{"formula": "Fe (α, bcc)", "source": "measured", "Curie temperature [°C]": 780}
{"formula": "Ba2Zn2Fe12O22 (hexagonal)", "source": "measured", "Curie temperature [°C]": 130}
{"formula": "Mn0.56Zn0.49Fe1.95O4.05", "source": "measured", "Curie temperature [°C]": 70.5}
{"formula": "Ni0.31Zn0.69Fe2O4", "source": "measured", "Curie temperature [°C]": 130}
{"formula": "Fe0.938Si0.062 (3.2 wt% Si)", "source": "measured", "Curie temperature [°C]": 745}
{"formula": "Cr5Te7 (monoclinic distorted NiAs type)", "source": "measured", "Curie temperature [°C]": 40}
{"formula": "Fe0.252Pd0.748 (approximate value)", "source": "measured", "Curie temperature [°C]": 250}
{"formula": "Fe0.833Zn0.167 (α, 19 wt% Zn)", "source": "measured", "Curie temperature [°C]": 670}